NiSO4(H2O)6 (2p3/2 main peak, for Ni) | experimental | core-level binding energy 856.5 eV